Laboratory data

As measured, ZrS2 is found to have a melting point of 1480 °C.

As measured, Al2O3 (α (sapphire), congruent) is found to have a melting point of 2030 °C.

Na2CO3 was studied experimentally, and its melting point equals 850 °C.

As measured, Al2(SO4)3(H2O)12 is found to have a melting point of 112 °C.

SiO2 (cristobalite) was studied experimentally, and its melting point equals 1700 °C.

As measured, CdSe is found to have a melting point of 1260 °C.

P2O5 (stable form) was studied experimentally, and its melting point equals 569 °C.

As measured, (NOSO3)2O (tetragonal) is found to have a melting point of 217 °C.

As measured, MgO (Fm-3m, periclase) is found to have a melting point of 2800 °C.

As measured, As2O3 (claudetite (monoclinic), approximate) is found to have a melting point of 315 °C.

Al4C3 was studied experimentally, and its melting point equals 2200 °C.

As measured, TlAsS2 (P21/c, monoclinic) is found to have a melting point of 260 °C.

LiNO3(H2O)3 was studied experimentally, and its melting point equals 30 °C.

K2CrO4 was studied experimentally, and its melting point equals 978 °C.

Ta2C (β, hexagonal, incongruent (peritectic)) was studied experimentally, and its melting point equals 3500 °C.

As measured, Mg2TiO4 is found to have a melting point of 1740 °C.

As measured, LaPO4 is found to have a melting point of 2070 °C.

As measured, Cd4GeSe6 (monoclinic, incongruent) is found to have a melting point of 840 °C.

Au2Bi was studied experimentally, and its melting point equals 373 °C.

OsO4 was studied experimentally, and its melting point equals 40 °C.

As measured, Sm2O3 is found to have a melting point of 2260 °C.

Eu(NO3)3(H2O)6 (in sealed tube) was studied experimentally, and its melting point equals 85 °C.

NaAlH4 was studied experimentally, and its melting point equals 178 °C.

CsMnF3 (congruent) was studied experimentally, and its melting point equals 780 °C.